LaCoPO (approximate) by measurement -> Curie temperature 60 K
Dy (P63/mmc, hcp, transition from helical to ferromagnetic) by measurement -> Curie temperature 85 K